Experimental results

Q: What Debye temperature has been measured for Bi (low-temperature limit, T to 0 K, calorimetric)?
A: 119 K.

Task: give the experimental result for Tl (Debye fit where heat capacity is half the Dulong-Petit value, calorimetric).
Answer: Debye temperature 96 K

Task: give the experimental result for BaPbO3 (oxygen-deficient, n-type).
Answer: Debye temperature 166 K

Q: What Debye temperature has been measured for ZnSb (Pbca, orthorhombic, 80 K)?
A: 225 K.

Q: What Debye temperature has been measured for LiH (7Li isotope, average over 0-300 K, calorimetric, 0 to 300 K)?
A: 953 K.

Q: What Debye temperature has been measured for KBr (from elastic constants, elastic)?
A: 172 K.

Q: What Debye temperature has been measured for Ir (low-temperature value)?
A: 420 K.

Task: give the experimental result for Na (crystalline state).
Answer: Debye temperature 157 K